Measured properties

Researchers measured Y(Ru0.15Rh0.85)4B4 (I41/acd, 293 K) and found that its unit cell is a = 7.478 Å, c = 14.887 Å. When Y2.90Mn0.10Fe4.90Si0.10O12 (Ia-3d, garnet) is measured, the unit cell is a = 12.368 Å. Researchers measured ZnUO4 and found that its unit cell is a = 6.492 Å, b = 6.994 Å, c = 6.574 Å. Researchers measured Hf2Ga3 (Al3Zr2 type) and found that its unit cell is a = 5.472 Å, b = 9.402 Å, c = 13.63 Å. When Nb10Ge7 (P-3m1, superstructure of Mn5Si3 (D8_8) type) is measured, the unit cell is a = 13.37 Å, c = 5.37 Å. When BiMg(VO4)O (powder) is measured, the unit cell is a = 7.542 Å, b = 11.615 Å, c = 5.305 Å. When CeAu1.1Ga2.9 (I4/mmm, Al4Ba type) is measured, the unit cell is a = 4.335 Å, c = 10.699 Å. Researchers measured Ba2BiInS5 (293 K) and found that its unit cell is a = 4.253 Å, b = 18.252 Å, c = 12.685 Å. When La (cph) is measured, the unit cell is a = 3.77 Å. Researchers measured Cu2HgSiTe4 (tetragonal) and found that its unit cell is a = 6.092 Å, c = 11.831 Å. Researchers measured Mg3.5Al9Si1.5O20 (sapphirine 2M, synthetic, P21/a setting) and found that its unit cell is a = 11.26 Å, b = 14.42 Å, c = 9.93 Å. When YBa2Cu2.79Al0.21O6.91 (tetragonal 1-2-3) is measured, the unit cell is a = 3.862 Å, c = 11.673 Å. Researchers measured AuMnSb (F-43m, C1_b half-Heusler, 298 K) and found that its unit cell is a = 6.377 Å. When (NH4)2CrO4 is measured, the unit cell is c = 7.63 Å. When EuFeO3 (orthorhombic perovskite) is measured, the unit cell is a = 5.371 Å, b = 5.611 Å, c = 7.686 Å. When Cu2ZnGeS4 (orthorhombic wurtz-stannite) is measured, the unit cell is a = 7.5 Å, b = 6.48 Å, c = 6.18 Å. Researchers measured Y (Im-3m, bcc, high-temperature phase, above 1460 C) and found that its unit cell is a = 4.11 Å. When Na8Mg2Al12Si12O48 (Fm-3c, powder, zeolite A, dehydrated, small residual water) is measured, the unit cell is a = 24.424 Å. When Mg12Pr (I4/mmm, Mn12Th type) is measured, the unit cell is a = 10.34 Å, c = 5.98 Å. Researchers measured Mo0.305U0.695 (Im-3m, γ, A2) and found that its unit cell is a = 3.39 Å. Researchers measured Ba2MnUO6 (cubic ordered perovskite, cubic or slightly distorted cubic) and found that its unit cell is a = 8.52 Å. When Ir (Fm-3m, fcc) is measured, the unit cell is a = 3.823 Å. When SrMoO3 (Pm-3m, cubic perovskite) is measured, the unit cell is a = 3.975 Å. Researchers measured CsTa2O5F (Fd-3m, powder, pyrochlore-related, 298 K) and found that its unit cell is a = 10.51 Å.